- FeOOH (Pnma, at 671 nm, α, goethite, least principal value): refractive index (measured) 2.21
- MgCO3(H2O)5 (at 589 nm, lansfordite): refractive index (measured) 1.456
- CaCO3 (R-3c, at 1014 nm, calcite, greatest principal value): refractive index (measured) 1.6432
- CaSiO3 (at 589 nm, wollastonite, natural, near-ideal composition, greatest principal value): refractive index (measured) 1.632
- Ge (Fd-3m, diamond, long-wavelength limit): refractive index (measured) 4
- Pb(UO2)4(PO4)2(OH)4(H2O)7 (at 589 nm, renardite, least principal value): refractive index (measured) 1.715
- ThSiO4 (P21/c, at 589 nm, huttonite (monazite group), natural mineral, least principal value): refractive index (measured) 1.898
- KAlSi3O8 (at 589 nm, orthoclase, natural gem, greatest principal value): refractive index (measured) 1.53